Pt (printed as conductivity) by measurement -> resistivity 10.8 μΩ cm
Cu (bulk metal) by measurement -> resistivity 1.7 μΩ cm
UGe2 (300 K) by measurement -> resistivity 156 μΩ cm
Pt0.807Ru0.193 (formula converted from nominal weight percent) by measurement -> resistivity 43 μΩ cm
ScB2 by measurement -> resistivity 55 μΩ cm
Ce (273 K) by measurement -> resistivity 76.9 μΩ cm
Fe0.592Ni0.408 (300 K) by measurement -> resistivity 62.5 μΩ cm
La1.9Ca1.1Cu2O6 (ceramic, approximate, oxygen-annealed sintered sample, 298 K) by measurement -> resistivity 8000 μΩ cm
Al (99.99% pure, 293 K) by measurement -> resistivity 2.6548 μΩ cm
Hf (293 K) by measurement -> resistivity 32.1 μΩ cm
Ta (film, β (tetragonal), typical value for sputtered film) by measurement -> resistivity 200 μΩ cm
Bi2Sr2CaCu2O8 (1000 mbar O2, in the basal plane, 250 K) by measurement -> resistivity 150 μΩ cm
Pt0.798Ir0.202 by measurement -> resistivity 31 μΩ cm
Hf (residual resistivity subtracted, 150 K) by measurement -> resistivity 13.3 μΩ cm
Au (1200 K) by measurement -> resistivity 11.5 μΩ cm
TiSi2 (film, ion beam Ti on poly-Si, annealed 800 C; total including residual 3, 298 K) by measurement -> resistivity 14 μΩ cm